formula	refractive index (measured)
Ca2Mg5Si8O22(OH)2 (at 589 nm, tremolite, mean index)	1.61
TlBr	2.371
SrSiO3 (at 589 nm, monoclinic, larger of two listed indices)	1.637
AgAsS2 (at 671 nm, biaxial phase formed on heating trechmannite, middle principal value)	2.58
NH4HCO3 (Pccn, at 589 nm, orthorhombic, least principal value)	1.4227
MgF2 (film, at 550 nm, evaporated film)	1.38
MgAl2O4 (Fd-3m, at 589 nm, spinel)	1.722
Te (at 10600 nm, trigonal (32), in the basal plane, 293 K)	4.8
SiO2 (amorphous, at 560-590 nm)	1.46
Al2O3 (at 632.8 nm, 298 K)	1.78
Be2SiO4 (at 589 nm, phenacite, in the basal plane)	1.65
Cr (at 476.8 nm)	2.22
CdS (at 630 nm)	2.44
GaAs (zincblende)	3.25
PbSO4 (Pnma, at 486.1 nm, anglesite, greatest principal value, 293 K)	1.9137
SrNa2Al4Si4O16 (at 589 nm, stronalsite, least principal value)	1.563